Experimental results

Experiments find that LaI3 (orthorhombic, 298 K) has a density of 5.6 g/cm³.

Experiment gives NH4Cl (sal ammoniac, cubic) a density of 1.527 g/cm³.

Experiment gives Ba3NiTa2O9 (P-3m1, 1:2 ordered hexagonal perovskite, theoretical density from lattice parameters) a density of 8.017 g/cm³.

Experiment gives Ag (annealed, >99.9% purity, 296 K) a density of 10.49 g/cm³.

Experiments find that Bi5Cu4S10 (C2/m, X-ray density) has a density of 6.39 g/cm³.

Experiments find that BaZrSi3O9 (P-6c2, bazirite, synthetic) has a density of 3.85 g/cm³.

Experiments find that As (gray (alpha)) has a density of 5.73 g/cm³.

Experiment gives DyCl3 (monoclinic, 273 K) a density of 3.67 g/cm³.

Experiment gives TlSnPS4 (orthorhombic, X-ray density) a density of 4.61 g/cm³.

Experiment gives Co3V2O8 (Cmce, orthorhombic stable form, X-ray density) a density of 4.69 g/cm³.

Experiment gives Hg3(CO3)(OH)(H2O)2 (Pbca, peterbaylissite, calculated from X-ray cell) a density of 7.14 g/cm³.

Experiment gives CaTi2O4(OH)2 (kassite) a density of 3.42 g/cm³.

Experiment gives Mg2SiO4 (Pnma, olivine) a density of 3.24 g/cm³.

Experiments find that AlPO4(H2O)2 (variscite) has a density of 2.57 g/cm³.

Experiment gives ZrSiO4 (zircon, high-type zircon) a density of 4.7 g/cm³.

Experiment gives Ti (β, 1158 K) a density of 4.35 g/cm³.

Experiment gives SnO2 (P42/mnm, cassiterite, approximate specific gravity of mineral) a density of 7 g/cm³.

Experiments find that Pt (bulk, 298 K) has a density of 21.45 g/cm³.

Experiments find that NH4SCN has a density of 1.3057 g/cm³.

Experiment gives Ca2CrO4(IO3)2 (dietzeite, 293 K) a density of 3.62 g/cm³.

Experiment gives Ca2NaH(SiO3)3 (P-1, pectolite, 298 K) a density of 2.876 g/cm³.

Experiments find that Al2O3 (R-3c, ceramic, α, 99.8% pure, 2 um grains) has a density of 3.94 g/cm³.

Experiment gives Sn (lower of two allotrope values, 293 K) a density of 5.8 g/cm³.

Experiments find that PbO2 (plattnerite) has a density of 9.41 g/cm³.

Experiments find that Pb(UO2)4(PO4)2(OH)4(H2O)7 (renardite) has a density of 4.35 g/cm³.

Experiments find that Bi4TeS2 (R-3m, joséite, measured on natural mineral) has a density of 8.18 g/cm³.

Experiments find that Al2SiO5 (sillimanite, mean specific gravity of gem material) has a density of 3.25 g/cm³.

Experiments find that Li2GeO3 has a density of 3.49 g/cm³.

Experiments find that Pr (α) has a density of 6.73 g/cm³.

Experiment gives LiF a density of 2.646 g/cm³.

Experiments find that LiCaAlF6 (P-31c, colquiriite, measured specific gravity) has a density of 2.94 g/cm³.

Experiments find that (SbO)2SO4 has a density of 4.9 g/cm³.